{"formula": "C (P63/mmc, graphite, visible light, in the basal plane)", "source": "measured", "reflectance [%]": 17}
{"formula": "Pd3Pb2 (P63/mmc, at 740 nm, plumbopalladinite, NiAs type, Rg, greater principal reflectance, natural mineral)", "source": "measured", "reflectance [%]": 68.7}
{"formula": "NaCrS2 (R-3m, at 580 nm, caswellsilverite, R1 of anisotropic grain, polarised light)", "source": "measured", "reflectance [%]": 32.5}
{"formula": "Au (at 500 nm)", "source": "measured", "reflectance [%]": 56.1}
{"formula": "Ni11As8 (P41212, at 650 nm, maucherite, in air, polished section)", "source": "measured", "reflectance [%]": 54.2}
{"formula": "Cu (film, at 220 nm)", "source": "measured", "reflectance [%]": 40.4}
{"formula": "FeS2 (Pa-3, pyrite, orange light)", "source": "measured", "reflectance [%]": 53.5}
{"formula": "Be (film, at 578 nm, evaporated film, possibly containing oxide or nitride)", "source": "measured", "reflectance [%]": 43}
{"formula": "Pd4Sb3 (at 650 nm, ungavaite, R1, in air)", "source": "measured", "reflectance [%]": 60.2}
{"formula": "Au (film, at 10000 nm, coated plane mirror, directional-hemispherical)", "source": "measured", "reflectance [%]": 99.4}
{"formula": "Cr (film, at 599 nm, 76 nm film evaporated on silver, 298 K)", "source": "measured", "reflectance [%]": 54.4}
{"formula": "Sb (white light (3050 K source), relative to pyrite 54.5%, mean over orientations, 298 K)", "source": "measured", "reflectance [%]": 74.5}